- Si2N2O (sinoite): unit cell (measured) a = 8.843 Å, b = 5.473 Å, c = 4.835 Å
- FeOCl (powder, 298 K): unit cell (measured) b = 7.91 Å